## Ir(NH3)6(NO3)3 (288 K)
Measured results
density: 2.4 g/cm³

## La (β, cubic)
Measured results
density: 6.2 g/cm³

## SiO2 (amorphous, vitreous, approximate, given as relative density)
Measured results
density: 2.2 g/cm³

## Fe85P15 (amorphous)
Measured results
density: 7.2 g/cm³